As measured, Ge (second acceptor level, for Au) is found to have a defect level below the conduction band of 0.2 eV.

As measured, Si (for oxygen-vacancy complex (A-center)) is found to have a defect level below the conduction band of 0.17 eV.

As measured, GaAs (donor, for Se) is found to have a defect level below the conduction band of 0.006 eV.

Si (deformed n-type, for dislocation kink site) was studied experimentally, and its defect level below the conduction band equals 0.37 eV.

As measured, Si (E-centre, electron irradiated, phosphorus-rich, for phosphorus-vacancy pair) is found to have a defect level below the conduction band of 0.44 eV.

GaP (deep donor, P site, for O) was studied experimentally, and its defect level below the conduction band equals 0.89 eV.

Si (donor (0/+), tentative assignment, for interstitial Ti-H2 complex) was studied experimentally, and its defect level below the conduction band equals 0.56 eV.

C (Fd-3m, diamond, donor, substitutional, from pair-line limit using boron acceptor at 0.370 eV, for P) was studied experimentally, and its defect level below the conduction band equals 0.62 eV.

GaAs (V-related acceptor in semi-insulating GaAs:V, probably a V complex, not isolated V, for V) was studied experimentally, and its defect level below the conduction band equals 0.77 eV.

As measured, Si (double donor, singly ionized substitutional S+, +/2+, for S) is found to have a defect level below the conduction band of 0.59 eV.

Ge (deep level of multiply occupiable impurity, for Au) was studied experimentally, and its defect level below the conduction band equals 0.04 eV.

SiC (film, 6H, donor, hexagonal site, implanted epilayer, approximate, for P) was studied experimentally, and its defect level below the conduction band equals 0.08 eV.

As measured, Si (double donor, second level, interstitial Mg, for Mg) is found to have a defect level below the conduction band of 0.25 eV.

As measured, SiC (6H, deep donor, neutral basal Ti-N pair, for Ti-N pair) is found to have a defect level below the conduction band of 0.6 eV.

Ge (donor, singlet ground state, for Bi) was studied experimentally, and its defect level below the conduction band equals 0.0123 eV.

SiC (6H, for Cr) was studied experimentally, and its defect level below the conduction band equals 0.54 eV.